ZnO (shallow donor, from muonium analogue, for H) was studied experimentally, and its defect level below the conduction band equals 60 meV.
As measured, GaAs (shallow donor, As site, 1s ground state, for S) is found to have a defect level below the conduction band of 5.87 meV.